Laboratory data

Experiments find that BaFe12O19 (P63/mmc, magnetoplumbite, 2b site, for Fe, 298 K) has a hyperfine field of 40.9 T. Experiment gives TmFe4B (2d+2c sites, 1 B neighbour, for Fe, 300 K) a hyperfine field of 17.3 T. Experiment gives Fe3(PO4)O3 (Fe(III)b site, 66.7% area, for Fe, 30 K) a hyperfine field of 44.67 T. Experiments find that FeOOH (akaganeite (β), first of three sextets, for Fe, 4.2 K) has a hyperfine field of 48.9 T.